By experiment, one obtains for Yb (4p1/2, for Yb) a core-level binding energy of 399 eV.
By experiment, one obtains for Au (4f7/2, for Au) a core-level binding energy of 84 eV.
By experiment, one obtains for B2O3 (B 1s, for B) a core-level binding energy of 191.3 eV.
Measurements on Au (5p1/2, for Au) yield a core-level binding energy of 74.2 eV.